When GdCo5 (collinear, Gd and Co spins antiparallel) is measured, the magnetic order is ferrimagnetic.

Researchers measured USb2 (+--+ sheet sequence, moments along c, 78 K) and found that its magnetic order is antiferromagnetic.

When Ca2FeMnO5 (Gy-type) is measured, the magnetic order is antiferromagnetic.

When Ni0.6Fe0.4 is measured, the magnetic order is ferromagnetic.

Researchers measured (Cr0.5Mn0.5)2GaC (film, MAX phase, epitaxial film, measured down to about 110 K) and found that its magnetic order is ferromagnetic.

Researchers measured Fe2O3 (hematite, 298 K) and found that its magnetic order is antiferromagnetic.

Researchers measured CeSi1.85 and found that its magnetic order is ferromagnetic.

Researchers measured Eu (Im-3m, polycrystal, bcc, helical spin arrangement) and found that its magnetic order is antiferromagnetic.

When CeRhIn5 (P4/mmm, tetragonal) is measured, the magnetic order is antiferromagnetic.

When Cr2S3 (rhombohedral) is measured, the magnetic order is ferrimagnetic.

Researchers measured CeFeAsO and found that its magnetic order is antiferromagnetic.

When La0.6Sr0.4FeO3 (G-type) is measured, the magnetic order is antiferromagnetic.

Researchers measured LiFePO4 (olivine) and found that its magnetic order is antiferromagnetic.

Researchers measured YCrO3 (canted, weak ferromagnetism along c) and found that its magnetic order is antiferromagnetic.

When CoBr2 (hexagonal) is measured, the magnetic order is antiferromagnetic.

Researchers measured La0.9Sr0.1MnO3 and found that its magnetic order is ferromagnetic.

Researchers measured La(Fe0.84Si0.16)13 and found that its magnetic order is ferromagnetic.

Researchers measured Pt0.07Ni0.93 and found that its magnetic order is ferromagnetic.

When GdCo11.5Fe0.5B6 (4 K) is measured, the magnetic order is ferrimagnetic.

Researchers measured FeCl2 (metamagnet, easy-axis anisotropy) and found that its magnetic order is antiferromagnetic.

When La0.7Cd0.3MnO3 (perovskite) is measured, the magnetic order is ferromagnetic.

Researchers measured Er3Ga5O12 (Ia-3d, garnet) and found that its magnetic order is antiferromagnetic.

When Mn2NiSn (disordered alloy, Ni and Mn mixed over sites) is measured, the magnetic order is ferromagnetic.

Researchers measured SrFeO3 and found that its magnetic order is antiferromagnetic.

When FeF3 (film, with weak ferromagnetism, 4.2 K) is measured, the magnetic order is antiferromagnetic.

Researchers measured Pr0.5Sr0.5MnO3 (below about 135 K, ferromagnetic between 135 and 275 K) and found that its magnetic order is antiferromagnetic.

When Nd3Fe5O12 (garnet) is measured, the magnetic order is ferrimagnetic.

When Cr3As2 (tetragonal) is measured, the magnetic order is ferrimagnetic.

When La0.5Ca0.5MnO3 (perovskite, CE-type, charge ordered) is measured, the magnetic order is antiferromagnetic.

When NiO (halite, rhombohedrally distorted) is measured, the magnetic order is antiferromagnetic.

Researchers measured YFeO3 (orthoferrite, slightly canted sublattices, weak ferromagnet) and found that its magnetic order is antiferromagnetic.

Researchers measured CeNi2As2 (LT) and found that its magnetic order is antiferromagnetic.